Q: What density has been measured for Pb2CrO4(OH)2 (powder, pigment)?
A: 6.7 g/cm³.

Task: give the experimental result for Li4Ti5O12 (film).
Answer: density 3.5 g/cm³